Laboratory data

Be3Al2(SiO3)6 (at 589 nm, beryl) | measured | refractive index 1.579
FePO4(H2O)2 (P21/c, at 589 nm, phosphosiderite, least principal value) | measured | refractive index 1.692